Laboratory data

La2O3 (given as specific gravity) by measurement -> density 6.5 g/cm³
BeO (293 K) by measurement -> density 3 g/cm³
Ag2.66Hg2Sn1.34Se6 (orthorhombic, calculated from X-ray cell) by measurement -> density 6.9 g/cm³
Mg(H2PO2)2(H2O)6 by measurement -> density 1.6 g/cm³
Cu5(VO4)2O2 (P21/c, stoiberite, calculated from X-ray cell) by measurement -> density 5 g/cm³
Be (specific gravity) by measurement -> density 1.9 g/cm³
U0.958Zr0.042Al2 (Fd-3m, MgCu2 type (C15)) by measurement -> density 8.2 g/cm³
PuU (zeta, cubic, from X-ray cell) by measurement -> density 19 g/cm³
Mg6Mn2(CO3)(OH)16(H2O)4 (desautelsite, from X-ray cell) by measurement -> density 2.1 g/cm³
ThSiO4 (tetragonal, 298 K) by measurement -> density 6.7 g/cm³
KPb26Ag9Cu24Cl62(OH)48 (boleite, from specific gravity) by measurement -> density 5 g/cm³
Fe3Al2(SiO4)3 (almandine) by measurement -> density 4.3 g/cm³
Nd2O3 (hexagonal, printed as relative density) by measurement -> density 7.2 g/cm³
CrCl3(H2O)6 ([Cr(H2O)5Cl]Cl2.H2O) by measurement -> density 1.8 g/cm³
Ni0.895Fe0.105 (90 wt% Ni) by measurement -> density 8.8 g/cm³
Tl3AsS3 (R3m, ellisite, X-ray density) by measurement -> density 7 g/cm³
AlO(OH) (diaspore, natural, about 1.6% SiO2 and 1.4% Fe2O3) by measurement -> density 3.4 g/cm³
FeZn7 (δ, hexagonal) by measurement -> density 7.2 g/cm³
MgF2 (polycrystal, hot-pressed) by measurement -> density 3.2 g/cm³
Ca (printed as specific gravity) by measurement -> density 1.5 g/cm³
Ba(Co0.5Nb0.5)O3 (perovskite-type) by measurement -> density 6.5 g/cm³
CuO (C2/c, monoclinic) by measurement -> density 6.4 g/cm³
ZrB2 (P6/mmm, AlB2 type, theoretical, from lattice) by measurement -> density 6.1 g/cm³
Tm (P63/mmc, hcp, 293 K) by measurement -> density 9.3 g/cm³